Experimental results

composition, source, core-level binding energy [eV]
"SiO2 (quartz, 2p, for Si, 298 K)", measured, 103.9
"TiO2 (film, 2p3/2, nanoporous undoped film, for Ti, 298 K)", measured, 458.5
"KCl (2p3/2, for Cl)", measured, 199.3
"SrO (powder, 1s, for O)", measured, 528.6